Task: give the experimental result for Bi0.5Sr0.25Ba0.25Fe0.5Mn0.25Ti0.25O3 (double perovskite).
Answer: Curie-Weiss temperature -43 K

Q: What Curie-Weiss temperature has been measured for Pb0.9894Gd0.0106Te?
A: -0.2 K.

Task: give the experimental result for GdAg2Si2.
Answer: Curie-Weiss temperature -29.4 K

Task: give the experimental result for Ce4Pt9Al13 (Pmmn, polycrystal, fit above 100 K).
Answer: Curie-Weiss temperature -189.8 K

Q: What Curie-Weiss temperature has been measured for CeRh0.8Pd0.2Sn (P-62m, polycrystal, ZrNiAl type, preferentially oriented grains, fit above 100 K, along c)?
A: -13 K.

Q: What Curie-Weiss temperature has been measured for Bi0.5Sr0.25Pb0.25Fe0.5Mn0.25Ti0.25O3 (double perovskite)?
A: 200 K.

Task: give the experimental result for ErNiGe (Pnma, TiNiSi type).
Answer: Curie-Weiss temperature -1.4 K

Q: What Curie-Weiss temperature has been measured for PrP?
A: 21.5 K.

Q: What Curie-Weiss temperature has been measured for Fe2O3 (α, from susceptibility well above the Néel temperature)?
A: -2940 K.

Q: What Curie-Weiss temperature has been measured for GdSn3 (Pm-3m, Cu3Au type)?
A: -73 K.

Q: What Curie-Weiss temperature has been measured for Ag2NiCrF7?
A: -28 K.

Task: give the experimental result for BiMnO3 (monoclinic distorted perovskite).
Answer: Curie-Weiss temperature 130 K

Task: give the experimental result for Pb0.92Mn0.08Se (Curie-Weiss fit 300-650 K).
Answer: Curie-Weiss temperature 20 K

Q: What Curie-Weiss temperature has been measured for Dy (P63/mmc, α, polycrystal or average)?
A: 153 K.

Q: What Curie-Weiss temperature has been measured for Bi1.6Fe0.095Ti2O7 (Fd-3m, pyrochlore, oxygen-deficient, O7-δ)?
A: -16 K.

Task: give the experimental result for LaTi0.4Co0.6O3.
Answer: Curie-Weiss temperature -100 K